composition & method & saturation moment per atom [μB] \\
\hline
Zn0.95V0.05O (film, PLD film on sapphire, grown at 280-400 C in 1e-9 Torr oxygen) & experiment & 0.013 \\
MnP (low-temperature saturation value) & experiment & 0.6 \\